When CdTe (direct gap, optical absorption) is measured, the temperature slope of the gap is -0.41 meV/K.

When PbSe (Fm-3m, rock-salt) is measured, the temperature slope of the gap is 0.45 meV/K.

Researchers measured Se and found that its temperature slope of the gap is -0.9 meV/K.

When CdSe (P63mc, wurtzite, at Gamma) is measured, the temperature slope of the gap is -0.46 meV/K.

When AlSb (100 to 300 K) is measured, the temperature slope of the gap is -0.41 meV/K.

When RbH3(SeO3)2 (optical gap, above transition near -118 C, optical absorption edge) is measured, the temperature slope of the gap is -0.47 meV/K.

Researchers measured FeSi2 (700 to 1200 K) and found that its temperature slope of the gap is -0.45 meV/K.

Researchers measured Si (linear temperature dependence) and found that its temperature slope of the gap is -0.28 meV/K.

When Mg2Sn (Fm-3m, CaF2 type, indirect gap) is measured, the temperature slope of the gap is -0.32 meV/K.

When SiC (α, 300 K) is measured, the temperature slope of the gap is -0.33 meV/K.

Researchers measured Se (amorphous, film, optical (Tauc) gap, linear fit to data, optical transmission, 13 to 300 K) and found that its temperature slope of the gap is -0.84 meV/K.

When SnO2 (P42/mnm, rutile, natural crystal, optical gap, optical absorption, 80 to 415 K) is measured, the temperature slope of the gap is -0.6 meV/K.

When AlSb (optical absorption edge, 80 to 300 K) is measured, the temperature slope of the gap is -0.35 meV/K.

Researchers measured PbSe (approximate, common value for PbS group) and found that its temperature slope of the gap is 0.4 meV/K.

Researchers measured Sb5O7I (P63/m, 2HC, paraelastic phase of 2MC, above 481 K, optical absorption edge) and found that its temperature slope of the gap is -1.43 meV/K.

When GaSe (thermoreflectance) is measured, the temperature slope of the gap is -0.549 meV/K.

When Bi2Te3 is measured, the temperature slope of the gap is -0.09 meV/K.

Researchers measured AlN (film, linear region above about 150 K, 150 to 298 K) and found that its temperature slope of the gap is -0.55 meV/K.

When PbSe (optical absorption edge, 77 to 300 K) is measured, the temperature slope of the gap is 0.4 meV/K.

When CdSe is measured, the temperature slope of the gap is -0.36 meV/K.

When SiC (P63mc, 6H, photodiode spectral cut-off, 295 to 673 K) is measured, the temperature slope of the gap is -0.38 meV/K.

Researchers measured Sb5O7I (P63/m, 2HC, paraelastic phase, above 481 K, optical absorption edge) and found that its temperature slope of the gap is -1.43 meV/K.

Researchers measured ZnTe (5e+15 carriers per cm³, cubic, shift of absorption edge at absorption coefficient 200 cm-1, undoped p-type, optical absorption, 80 to 370 K) and found that its temperature slope of the gap is -0.65 meV/K.

Researchers measured Ga0.29In0.71As (polycrystal, direct gap, n-type, optical absorption) and found that its temperature slope of the gap is -0.51 meV/K.

Researchers measured Se (red monoclinic, 300 K) and found that its temperature slope of the gap is -0.3 meV/K.

Researchers measured MgO (approximate, above room temperature) and found that its temperature slope of the gap is -1 meV/K.

Researchers measured AgInSe2 (reflectivity, 80 to 300 K) and found that its temperature slope of the gap is 0 meV/K.

Researchers measured PbSe and found that its temperature slope of the gap is 0.51 meV/K.

When Te (300 K) is measured, the temperature slope of the gap is -0.03 meV/K.

When GaSb (F-43m, (000) minimum) is measured, the temperature slope of the gap is -0.35 meV/K.

Researchers measured Bi2O3 (film, optical gap, polycrystalline film, optical absorption, 77 to 300 K) and found that its temperature slope of the gap is -1.1 meV/K.

When Ga0.47In0.53As (derivative of Varshni fit to measured gap, 298 K) is measured, the temperature slope of the gap is -0.37 meV/K.